{"formula": "Fe0.82Mg1.18SiO4 (olivine, 673 K)", "source": "measured", "volume thermal expansion coefficient [10⁻⁶/K]": 32}
{"formula": "BaZrO3 (perovskite, 293 to 873 K)", "source": "measured", "volume thermal expansion coefficient [10⁻⁶/K]": 21}
{"formula": "Er2(WO4)3 (orthorhombic, 473 to 1073 K)", "source": "measured", "volume thermal expansion coefficient [10⁻⁶/K]": -20}
{"formula": "BaCl2 (293 to 423 K)", "source": "measured", "volume thermal expansion coefficient [10⁻⁶/K]": 60}